{"formula": "BaZnTiFe10O19 (M-type hexagonal ferrite)", "source": "measured", "saturation magnetisation [T]": 0.35}
{"formula": "MgFe2O4 (Fd-3m, spinel, 298 K)", "source": "measured", "saturation magnetisation [T]": 0.138}